The bandgap is 0.36 eV for InAs and 1.42 eV for GaAs.